Experiments find that Pd0.55Cu0.45H0.7 (approximate, maximum over hydrogen content) has a superconducting temperature of 17 K.
Experiment gives Tl2Ba2Ca2Cu3O10 (ceramic, Tl-2223, magnetic onset in 2.5 mT, contains other minor phases) a superconducting temperature of 124 K.
Experiment gives NbN0.96 a superconducting temperature of 15.2 K.
Experiments find that Ti0.56Zr0.08Nb0.36 (cast, deformed, annealed 0.5 h at 900 C, deformed again) has a superconducting temperature of 9.8 K.
Experiments find that HgBa2Ca2Cu3O8 (P4/mmm, Hg-1223, tetragonal) has a superconducting temperature of 110 K.
Experiments find that Tl2Ba2Ca2Cu3O10 (Tl 2223) has a superconducting temperature of 125 K.
Experiments find that IrSiY has a superconducting temperature of 2.7 K.
Experiment gives Y0.96Pr0.04Ba2Cu3O7 (Pmmm, polycrystal, resistive onset, oxygen content 7-δ) a superconducting temperature of 90.68 K.
Experiments find that V (Im-3m, bcc) has a superconducting temperature of 5.13 K.
Experiments find that Tl2Ba2CuO6 (zero resistivity) has a superconducting temperature of 81 K.
Experiment gives Cr3Ru (Pm-3n, A15) a superconducting temperature of 3.42 K.
Experiment gives Ti0.9853Fe0.0147 (α^m (martensitic, hexagonal), broad transition, quenched from 950 C, phase assumed, small superconducting fraction) a superconducting temperature of 2.6 K.
Experiment gives Nb (film, 7.5 nm thick granular sputtered film on sapphire, zero field) a superconducting temperature of 1.95 K.
Experiment gives LaMg2 a superconducting temperature of 1.05 K.
Experiment gives YBa1.5Sr0.5Cu3O7 a superconducting temperature of 85 K.
Experiments find that Tl2Ba2Ca2Cu3O10 (ceramic, 2223, tetragonal, zero resistance; annealed 10 h at 750 C in sealed evacuated quartz; nominal Tl1.7Ba2Ca2.3Cu3Oz) has a superconducting temperature of 122.9 K.
Experiments find that NbN0.7C0.3 (Fm-3m, B1 (NaCl type)) has a superconducting temperature of 17.8 K.
Experiments find that EuBa2Cu3O7 has a superconducting temperature of 93 K.
Experiments find that Mo3Si (Pm-3n, A15) has a superconducting temperature of 1.3 K.
Experiments find that NbN (film, least disordered film of series) has a superconducting temperature of 16.2 K.
Experiments find that BiPd2 has a superconducting temperature of 4 K.
Experiment gives B4LuRu4 (LuRu4B4 type (tI72)) a superconducting temperature of 2 K.
Experiment gives Ga (orthorhombic (α)) a superconducting temperature of 1.091 K.
Experiments find that V0.6Ti0.4 (Im-3m, bcc) has a superconducting temperature of 7 K.